When Ca6Si3O11(OH)2 (P-1, at 589 nm, dellaite, synthetic, middle principal value) is measured, the refractive index is 1.661.

Researchers measured NH4Cl (at 589 nm, sal ammoniac) and found that its refractive index is 1.642.

When PbMoO4 (I41/a, at 589 nm, wulfenite, scheelite type, in the basal plane) is measured, the refractive index is 2.404.

Researchers measured CaZrSi2O7 (C2, at 589 nm, gittinsite, natural, least principal value) and found that its refractive index is 1.72.

When PbSO4 (at 623.9 nm, anglesite, middle principal value, 291 K) is measured, the refractive index is 1.8786.

Researchers measured Si (Fd-3m, at 1550 nm, diamond, 300 K) and found that its refractive index is 3.48.

When BiVO4 (at 671 nm, pucherite, greatest principal value) is measured, the refractive index is 2.51.

Researchers measured GaAs (at 625 nm) and found that its refractive index is 3.87.

Researchers measured TiO2 (P42/mnm, at 589 nm, rutile) and found that its refractive index is 2.75.

Researchers measured LiNbO3 (at 600 nm, grown from stoichiometric melt, Li/Nb about 1.0, in the basal plane, 293 K) and found that its refractive index is 2.2967.

When CdF2 (at 589 nm, cubic, 298 K) is measured, the refractive index is 1.56.

Researchers measured CuAl6(PO4)4(OH)8(H2O)5 (at 589 nm, turquoise, single value listed for anisotropic crystal) and found that its refractive index is 1.62.

Researchers measured Mg (at 630 nm) and found that its refractive index is 0.4.

When Mn9Mg4Zn2As2Si2O17(OH)14 (at 589 nm, macgovernite, in the basal plane) is measured, the refractive index is 1.761.

Researchers measured SiC (6H) and found that its refractive index is 2.7.

When LaF3 (at 546.07 nm, hexagonal, in the basal plane) is measured, the refractive index is 1.606.